## Cr2O3 (rhombohedral, 298 K)
Measured results
standard entropy: 81 J/(mol K)

## PbSe (clausthalite, 298 K)
Measured results
standard entropy: 98 J/(mol K)

## B2O3 (crystalline, 298 K)
Measured results
standard entropy: 54 J/(mol K)

## MgO (Fm-3m, periclase, coarse crystalline, 298 K)
Measured results
standard entropy: 27 J/(mol K)

## Al2O3 (R-3c, corundum, assessed for consistency with phase equilibria, 298 K)
Measured results
standard entropy: 51 J/(mol K)

## CuO (C2/c, tenorite, 298 K)
Measured results
standard entropy: 43 J/(mol K)

## Ca0.289Na0.361Al0.940Si5.060O12(H2O)3.468 (mordenite, 298 K)
Measured results
standard entropy: 487 J/(mol K)

## C (graphite, 298 K)
Measured results
standard entropy: 5.7 J/(mol K)